Table 3. Bandgap of some solids
Material	E_g (eV)
AgAlTe2	2.27
Cs2BiAgBr6	2.19
AgF	2.8
AgPbBiSe3	0.48